Measurements on Co (273 K) yield a heat capacity of 25.17 J/(mol K).
By experiment, one obtains for ZnF2 (P42/mnm, rutile) a heat capacity of 66 J/(mol K).
Measurements on Ti (mean over 0-100 °C, 273 to 373 K) yield a heat capacity of 24.9 J/(mol K).
By experiment, one obtains for Se (hexagonal) a heat capacity of 26 J/(mol K).
By experiment, one obtains for Al (mean over 0 to 100 C, 273 to 373 K) a heat capacity of 24.3 J/(mol K).
By experiment, one obtains for K3Fe(CN)6 (298 K) a heat capacity of 316 J/(mol K).
By experiment, one obtains for CsCl (298.15 K) a heat capacity of 52.5 J/(mol K).
By experiment, one obtains for NaBO2 (298 K) a heat capacity of 65.94 J/(mol K).
By experiment, one obtains for Si (293 K) a heat capacity of 19.81 J/(mol K).
By experiment, one obtains for Nd (298 K) a heat capacity of 27.6 J/(mol K).
By experiment, one obtains for Sn (mean over 0 to 100 C, 273 to 373 K) a heat capacity of 28.5 J/(mol K).
By experiment, one obtains for CuGe2P3 (300 K) a heat capacity of 130 J/(mol K).
Measurements on AlN (polycrystal, hexagonal, 296.24 K) yield a heat capacity of 29.98 J/(mol K).
By experiment, one obtains for Ti (P63/mmc, α (hcp), commercially pure, 323 K) a heat capacity of 25.3 J/(mol K).
Measurements on Si (Fd-3m, diamond, 298 K) yield a heat capacity of 20.07 J/(mol K).
By experiment, one obtains for K2SO4 (298 K) a heat capacity of 130.46 J/(mol K).
By experiment, one obtains for CrF3 (R-3c, 298 K) a heat capacity of 78.74 J/(mol K).
By experiment, one obtains for SiO2 (α-quartz, 298 K) a heat capacity of 44 J/(mol K).
Measurements on SiO2 (amorphous, source labels it c_v, 300 K) yield a heat capacity of 44.4 J/(mol K).
By experiment, one obtains for In (mean over range, 273 to 373 K) a heat capacity of 27.4 J/(mol K).
By experiment, one obtains for ThS (298 K) a heat capacity of 48.3 J/(mol K).
Measurements on AlN (P63mc, wurtzite, 298 K) yield a heat capacity of 30.1 J/(mol K).
By experiment, one obtains for Fe2O3 (R-3c, hematite, 298.15 K) a heat capacity of 103.7 J/(mol K).
Measurements on KHSO4 (292 to 324 K) yield a heat capacity of 139.11 J/(mol K).